Experimental results

Q: What work function has been measured for Ge?
A: 4.7 eV.

Task: give the experimental result for Re (average over emitter tip planes, adopted literature value).
Answer: work function 4.9 eV

Q: What work function has been measured for Al2O3 (Richardson constant A = 1.4 A/cm2/K2)?
A: 3.8 eV.

Q: What work function has been measured for Sr (polycrystal, less well substantiated)?
A: 2.6 eV.

Task: give the experimental result for Pt.
Answer: work function 5.2 eV

Task: give the experimental result for La2O3 (film, coating on metal, extrapolated to 0 K from linear high-temperature fit).
Answer: work function 3 eV

Q: What work function has been measured for SrO (apparent (Richardson) work function)?
A: 2.2 eV.

Q: What work function has been measured for Pd (film, deposited at 77 K, unannealed)?
A: 5 eV.

Task: give the experimental result for Ca.
Answer: work function 3.1 eV

Q: What work function has been measured for Ag (film)?
A: 4.4 eV.

Task: give the experimental result for Cs (approximate value).
Answer: work function 1.9 eV

Task: give the experimental result for Fe (Im-3m, (111) face, bcc).
Answer: work function 4.8 eV

Q: What work function has been measured for Pt ((100) face, relative to total-emission value 5.32 eV)?
A: 5.8 eV.

Task: give the experimental result for ThO2.
Answer: work function 2.7 eV

Task: give the experimental result for Eu.
Answer: work function 2.5 eV

Task: give the experimental result for Sb2Te3 (film, p-type).
Answer: work function 4.9 eV

Q: What work function has been measured for ThO2 (effective work function at T, 1300 K)?
A: 3.1 eV.

Q: What work function has been measured for TiO2?
A: 4.1 eV.

Task: give the experimental result for W (Im-3m, bcc).
Answer: work function 4.5 eV

Task: give the experimental result for VB2 (probably effective work function).
Answer: work function 3.9 eV

Task: give the experimental result for Ag (polycrystal, clean surface, approximate value).
Answer: work function 4.3 eV

Task: give the experimental result for La2S3 (1700 K).
Answer: work function 4.2 eV

Task: give the experimental result for W ((211) face).
Answer: work function 4.8 eV

Q: What work function has been measured for Tb (P63/mmc, hcp)?
A: 3.1 eV.